Measured properties

In the laboratory, Tl2Ba2Ca2Cu3O10 (Tl-2223, treated in O2) shows a superconducting temperature of 124 K.
According to lab measurements, HgBa2Ca2Cu3O8 (optimal hole doping, oxygen excess (O8+x)) has a superconducting temperature of 133 K.